Experimental results

compound	Schottky barrier for holes (measured) [meV]
P (black phosphorus (phosphorene), few-layer flake, flat-band barrier, permalloy contact, with Ni80Fe20)	110
P (black phosphorus (phosphorene), few-layer flake, flat-band barrier, with Co)	200